Values from experiment

According to lab measurements, Ag (273 to 373 K) has a thermal conductivity of 422.1 W/(m K).

According to lab measurements, W (nominal value, sintered and arc-cast rods, 293 K) has a thermal conductivity of 173 W/(m K).

In the laboratory, W (polycrystal, 293 K) shows a thermal conductivity of 179 W/(m K).

According to lab measurements, SiO2 (quartz, along c, 194 K) has a thermal conductivity of 20 W/(m K).

In the laboratory, I2 shows a thermal conductivity of 0.4354 W/(m K).

In the laboratory, CaSO4(H2O)2 (gypsum, along principal axis III in (010)) shows a thermal conductivity of 3.8 W/(m K).

In the laboratory, Bi2Te2.7Se0.3 (polycrystal, n-type, whole-annealed fiber core, (110) oriented, 298 K) shows a thermal conductivity of 0.71 W/(m K).

In the laboratory, Al (99.99% pure) shows a thermal conductivity of 244 W/(m K).